{"formula": "Zn0.96Co0.04O (insulating, 4 at.% Co-doped ZnO)", "source": "experimental", "Curie temperature [K]": 790}